{"formula": "Ba (enthalpy of atomisation at 298 K, not 0 K, 298 K)", "source": "measured", "cohesive energy [kJ/mol]": 178}